Experiments find that Al6Si2O13 (ceramic, mullite) has a static permittivity of 8. Experiments find that (NH4)2SO4 (at 100 kHz, along c, 123 K) has a static permittivity of 6.3. Experiments find that SiO2 (α-quartz, constant strain (clamped), along c) has a static permittivity of 4.63. Experiments find that Ba3MgNb2O9 (ceramic, perovskite, 2 mol% Mn added, at 9.9 GHz) has a static permittivity of 32. Experiment gives ZnS (F-43m, zincblende) a static permittivity of 8.5. Experiments find that Co0.5Ni0.5O (at 100 MHz, strong dispersion below, 300 K) has a static permittivity of 16.5. Experiments find that MgWO4 (component eps11, at 5 to 500 kHz, 298 K) has a static permittivity of 18. Experiments find that BN (ceramic, at 8.5 GHz, hot-pressed, density 2.13 g/cm3) has a static permittivity of 4.87. Experiment gives SiO2 (amorphous, film, thermally grown on silicon) a static permittivity of 3.82. Experiments find that Al2O3 (ceramic, 99.5% alumina substrate, typical value) has a static permittivity of 9.8. Experiments find that Si (at 10 GHz) has a static permittivity of 11.7. Experiments find that BaNb2O6 (ceramic, hexagonal, microwave frequency) has a static permittivity of 42. Experiment gives AlN (ceramic, at MHz, commercial sintered ceramic) a static permittivity of 8.6. Experiments find that Ba8Ta6Ni0.25Mg0.75O24 (ceramic, microwave frequency) has a static permittivity of 24.3. Experiments find that Na0.495K0.495Sr0.01Nb0.99Ti0.01O3 (ceramic, 298 K) has a static permittivity of 649. Experiment gives PbZrO3 a static permittivity of 200. Experiments find that SrTiO3 (film, 40 nm MOCVD film on Pt/TaOx/Si, at 10 kHz) has a static permittivity of 140. Experiments find that NaF (table mostly at 300 K) has a static permittivity of 5.1. Experiment gives KNO3 (powder, at 63 MHz, powder value converted to compact solid, 291 K) a static permittivity of 4.99. Experiments find that BaTiO3 (tetragonal, unclamped, in the basal plane) has a static permittivity of 4400. Experiment gives Si (microwave, resistivity 1e3 ohm cm) a static permittivity of 11.7. Experiment gives Ba4(La0.18Sm0.7Bi0.12)9.333Ti18O54 (ceramic, at 4.59 GHz) a static permittivity of 105.1. Experiment gives BaTiO3 (manufacturer's value, 293 K) a static permittivity of 4500. Experiment gives BaSO4 (barytes, along c) a static permittivity of 7.7.